formula, source, unit cell
NaAlSi2O6 (keatite type), measured, "a = 7.48 Å, c = 9.63 Å"
"SrTiO3 (film, laser-ablated strained film on (100) LaAlO3, annealed 1100 °C in oxygen)", measured, "a = 3.9 Å, b = 3.91 Å, c = 3.9 Å"
Mg0.98Fe0.98Mn0.02Ca0.02SiO4 (olivine), measured, "a = 4.79 Å, b = 10.32 Å, c = 6.04 Å"
"Sn0.9Sb0.1O2 (P42/mnm, powder, rutile type)", measured, "a = 4.74 Å, c = 3.18 Å"
CaAl2(Al2Si2O10)(OH)2 (margarite-2M1), measured, "a = 5.11 Å, b = 8.84 Å, c = 19.16 Å"
Na5.5Mn0.25ZrSi6O16(OH)2 (kapustinite), measured, "a = 10.69 Å, b = 10.31 Å, c = 7.41 Å"
Li2SrGeS4 (tetragonal), measured, "a = 6.54 Å, c = 7.75 Å"
"Nb2C (α, orthorhombic)", measured, c = 3.09 Å
"NiAl (Pm-3m, B2 (CsCl type), stoichiometric composition)", measured, a = 2.89 Å
Y6Ge2.5S14 (hexagonal), measured, "a = 9.73 Å, c = 5.83 Å"
Ba9Rh8O24 (R-3c), measured, "a = 10.09 Å, c = 41.46 Å"
CuO, measured, c = 5.13 Å
Na10K5(NaCr8B4P12O60H8)(H2O)10 (orthorhombic), measured, "a = 10.46 Å, b = 15.05 Å, c = 18.72 Å"
"Sr5Bi3 (P63/mcm, Mn5Si3 type)", measured, "a = 9.63 Å, c = 7.63 Å"
Ce (hexagonal), measured, "a = 3.68 Å, c = 11.92 Å"
"Na2CaMg7(PO4)6 (R-3, chladniite)", measured, "a = 14.97 Å, c = 42.59 Å"